Laboratory data

Task: give the experimental result for Er (293 K).
Answer: heat capacity 28.7 J/(mol K)